[experimental] Ni0.779Cr0.219Mn0.002 (for Cr, 1373 to 1543 K): diffusion prefactor D0 = 1.9 cm²/s
[experimental] Fe (Fm-3m, γ, fully dense, for P, 1223 to 1473 K): diffusion prefactor D0 = 0.01 cm²/s